Reported measurements

## Fe3(SiO4)2 (laihunite, P21/b setting, alpha = 91.0 deg)
Measured results
unit cell: a = 4.805 Å, b = 10.189 Å, c = 17.403 Å

## Hf (Im-3m, β, bcc, phase stable above 1995 C)
Measured results
unit cell: a = 3.61 Å

## SiO2 (polycrystal, quartz, natural mineral in ore)
Measured results
unit cell: a = 4.919 Å

## Na3Zr1.833Si1.333P1.677O12 (powder, rhombohedral NASICON, 293 K)
Measured results
unit cell: a = 9 Å, c = 22.964 Å

## Ti3GeC2 (P63/mmc)
Measured results
unit cell: a = 3.07 Å, c = 17.76 Å

## HfC (fcc)
Measured results
unit cell: a = 4.65 Å

## MgAl3BSiO9 (grandidierite, natural crystal, 873 K)
Measured results
unit cell: a = 11.019 Å, b = 5.788 Å, c = 10.343 Å

## Mg(BH4)2 (Ia-3d, γ)
Measured results
unit cell: a = 15.823 Å

## Pb0.95Mn0.05S (Fm-3m, NaCl type)
Measured results
unit cell: a = 5.89 Å

## In3Sc (Pm-3m, Cu3Au type)
Measured results
unit cell: a = 4.477 Å

## K2MnF6 (P-3m1, trigonal, K2GeF6 type, preliminary determination)
Measured results
unit cell: a = 5.71 Å, c = 4.65 Å

## Cs3Ti2Cl9 (powder)
Measured results
unit cell: a = 7.32 Å, c = 17.97 Å

## Sm2PbSe4 (α, cubic)
Measured results
unit cell: a = 8.84 Å

## LiBaCrF6 (LiBaCrF6 type)
Measured results
unit cell: a = 5.397 Å, b = 10.355 Å, c = 8.638 Å

## LuGaZn4O7 (P63/mmc, (1,4)-type)
Measured results
unit cell: a = 3.328 Å, c = 32.45 Å

## SbSI
Measured results
unit cell: a = 8.527 Å, b = 10.14 Å, c = 4.089 Å

## Li0.36La0.55TiO3 (powder, orthorhombic perovskite, Cmmm)
Measured results
unit cell: a = 7.738 Å, b = 7.742 Å, c = 7.736 Å

## SrPr2Se4 (I-43d, Th3P4 type)
Measured results
unit cell: a = 9.019 Å

## FeGe (monoclinic (CoGe type))
Measured results
unit cell: a = 11.838 Å, b = 3.937 Å, c = 4.934 Å

## In2Pt (Fm-3m, CaF2 type)
Measured results
unit cell: a = 6.36 Å

## Nd6Co5Ge2.2 (Nd6Co5Ge2.2 type)
Measured results
unit cell: a = 9.272 Å, c = 4.188 Å

## CsNO3 (P31m, trigonal)
Measured results
unit cell: a = 10.95 Å, c = 7.716 Å

## GaInS3 (hexagonal)
Measured results
unit cell: a = 3.88 Å, c = 17.46 Å

## CdTiO3 (R-3, ilmenite)
Measured results
unit cell: c = 14.907 Å

## Fe2As (P4/nmm, Cu2Sb type)
Measured results
unit cell: a = 3.634 Å, c = 5.985 Å

## NiTe2 (P-3m1, C6)
Measured results
unit cell: a = 3.86 Å, c = 5.28 Å

## Sr0.9Ce0.1MnO3 (Pm-3m, cubic perovskite, 350 K)
Measured results
unit cell: a = 3.822 Å

## Ca14AlSb11 (tetragonal)
Measured results
unit cell: c = 22.423 Å

## Ho3Ni7B2 (P63/mmc, 298 K)
Measured results
unit cell: a = 5.068 Å

## Sr0.94Al1.2Eu0.06Si2.8O1.2N4.8 (orthorhombic)
Measured results
unit cell: a = 5.806 Å, b = 37.762 Å, c = 9.594 Å

## KMo4O6 (form I)
Measured results
unit cell: a = 9.794 Å, b = 9.476 Å, c = 2.873 Å

## SmNi0.37Ga1.63 (P63/mmc, CaIn2 type)
Measured results
unit cell: a = 4.385 Å, c = 7.38 Å